Laboratory data

[measured] YBa2Cu3O7 (film, epitaxial film, in the basal plane, 270 K): resistivity = 224 μΩ cm
[measured] Sn (373 K): resistivity = 16 μΩ cm